{"formula": "PbCu4FeBiS6 (at 657 nm, miharaite, R1 of anisotropic section)", "source": "experimental", "reflectance [%]": 32}
{"formula": "KCl (at 10600 nm, mainly polished surfaces, 298 K)", "source": "experimental", "reflectance [%]": 3}
{"formula": "Pb3Sb8S15 (C2/c, at 700 nm, fülöppite, R2, higher polarised reflectance)", "source": "experimental", "reflectance [%]": 34}
{"formula": "Rh (film, at 650 nm, freshly evaporated)", "source": "experimental", "reflectance [%]": 80}